Measured properties

Experiment gives Au (heat of sublimation) a cohesive energy of 87.3 kcal/mol.

Experiments find that Si (heat of atomization at 300 K or melting point, whichever lower) has a cohesive energy of 108 kcal/mol.

Experiments find that Ti (P63/mmc, hcp, heat of sublimation) has a cohesive energy of 113 kcal/mol.

Experiments find that C (graphite, standard atomization enthalpy) has a cohesive energy of 171.3 kcal/mol.

Experiments find that Au (fcc, sublimation heat at 0 K, 0 K) has a cohesive energy of 91 kcal/mol.

Experiments find that W (Im-3m, bcc, latent heat of sublimation) has a cohesive energy of 202 kcal/mol.

Experiments find that Cu (heat of vaporization at 298 K, 298 K) has a cohesive energy of 80.5 kcal/mol.

Experiment gives Tl (heat of atomization at 300 K, 300 K) a cohesive energy of 43 kcal/mol.

Experiments find that Al (heat of sublimation, 0 K) has a cohesive energy of 76 kcal/mol.

Experiments find that Si (298 K) has a cohesive energy of 108 kcal/mol.

Experiment gives Al (enthalpy of formation of gaseous atom at 0 K, 0 K) a cohesive energy of 77.44 kcal/mol.

Experiments find that Y (sublimation enthalpy at 298 K, 298 K) has a cohesive energy of 100 kcal/mol.

Experiments find that Nb (enthalpy of atomisation at 298 K, 298 K) has a cohesive energy of 173 kcal/mol.

Experiment gives Mo (heat of sublimation to free atoms, 298 K) a cohesive energy of 157 kcal/mol.

Experiments find that Mo has a cohesive energy of 151 kcal/mol.

Experiment gives Bi (298 K) a cohesive energy of 48 kcal/mol.

Experiments find that Li (heat of sublimation) has a cohesive energy of 37 kcal/mol.

Experiments find that Nb (298 K) has a cohesive energy of 175.2 kcal/mol.

Experiments find that CaS (experimental atomization energy per formula unit) has a cohesive energy of 224.1 kcal/mol.

Experiment gives Y (heat of sublimation at 298 K, 298 K) a cohesive energy of 99.6 kcal/mol.

Experiment gives Tm a cohesive energy of 55 kcal/mol.

Experiments find that ZnS has a cohesive energy of 145 kcal/mol.

Experiment gives BaO (atomization energy per formula unit) a cohesive energy of 235 kcal/mol.

Experiment gives Nb (heat of sublimation at melting point) a cohesive energy of 170 kcal/mol.

Experiments find that Ti (heat of vaporization to atoms) has a cohesive energy of 112 kcal/mol.

Experiment gives Zn (heat of formation of gaseous atoms) a cohesive energy of 31 kcal/mol.

Experiment gives Ga (enthalpy of atomisation at 298 K, 298.15 K) a cohesive energy of 66.2 kcal/mol.

Experiments find that Li has a cohesive energy of 38.4 kcal/mol.

Experiments find that Pd (heat of atomization, 300 K) has a cohesive energy of 91 kcal/mol.

Experiment gives GaAs (F-43m, zincblende) a cohesive energy of 155 kcal/mol.

Experiments find that Al (heat of vaporization to atoms) has a cohesive energy of 75 kcal/mol.

Experiments find that Mo (latent heat of vaporization) has a cohesive energy of 156 kcal/mol.